composition, source, piezoelectric coefficient d12 [pC/N]
SiO2 (quartz), lab-measured, -2.26